Experimental results

## Al2SiO5 (andalusite, specific gravity)
Measured results
density: 3.17 g/cm³

## CdIn2S4 (Fd-3m, spinel)
Measured results
density: 4.93 g/cm³

## Ce (cubic)
Measured results
density: 6.757 g/cm³

## Al
Measured results
density: 2.66 g/cm³

## UO2(IO3)2 (291 K)
Measured results
density: 5.22 g/cm³

## NaCl (halite)
Measured results
density: 2.166 g/cm³

## SiO2 (low quartz, 293 K)
Measured results
density: 2.651 g/cm³

## Cu0.58Ni0.42 (constantan, 60 Cu 40 Ni by weight)
Measured results
density: 8.88 g/cm³